Measured properties

Experiment gives SiO2 (low quartz, in the basal plane, 298 K) a thermal conductivity of 6 W/(m K).
Experiments find that ZnO (ceramic, corrected to zero porosity, 673 K) has a thermal conductivity of 11.2 W/(m K).
Experiment gives C (Fd-3m, diamond, 200 K) a thermal conductivity of 4000 W/(m K).
Experiment gives MgAl2O4 (spinel, 422 K) a thermal conductivity of 9.52 W/(m K).
Experiment gives Na (173 K) a thermal conductivity of 141 W/(m K).
Experiment gives Bi2Te2.5Se0.5 (n-type, fibre core, 300 K) a thermal conductivity of 0.64 W/(m K).
Experiment gives Pb4Ge38Se58 (amorphous, 298 K) a thermal conductivity of 0.379 W/(m K).
Experiments find that Si3N4 (ceramic, sintered with non-oxide additives) has a thermal conductivity of 101.5 W/(m K).